LaBr3
Band gap: 5.3 eV

La(OH)SO4
Band gap: 5.18 eV